Reported measurements

| composition | shear modulus [GPa], measured |
|---|---|
| Zr0.83Ce0.17O2 (P42/nmc, ceramic, tetragonal, 99.9% dense) | 73.16 |
| Zn (polycrystal, rolled zinc) | 31 |
| SiO2 (α-quartz, adiabatic, Hill average from single-crystal elastic constants, 298 K) | 44.42 |
| Ni | 83.36 |
| H2O (hexagonal ice, Hill average from single-crystal elastic constants, 250 K) | 3.3 |
| Al (polycrystal, Hill average of single-crystal elastic constants, 77.2 K) | 28.6 |
| Nb (polycrystal, compact niobium, 870 K) | 39.2 |
| MgSiO3 (Pnma, orthorhombic perovskite, isotropic average, 298 K) | 184.2 |
| B (vapour-deposited filament, typical value, about 5 Hz, strain amplitude 2e-6, 298 K) | 140 |
| Al2O3 (ceramic, cutting-tool ceramic) | 150 |
| Al (fcc) | 26 |
| Al2O3 (R-3c, ceramic, α, 99.9% pure, grain size 15-45 um) | 162 |
| Ta | 66.4 |
| Fe0.995Mo0.005 (minor C, Si, Mn, 0.27% Ni impurities, 298 K) | 83.85 |
| C (diamond, isotropic average) | 533.4 |
| ZnO (P63mc, wurtzite, average computed from measured stiffnesses) | 46 |